What is the forbidden gap of Nb₃Pt? It has none, as it is a metal. The forbidden gap of Bi₂GaNbO₇ is around 2.75 eV. What is the forbidden gap of NbO₂? It is 0.88 eV. Nb₅Sb₄ is a metallic conductor, and has no forbidden gap.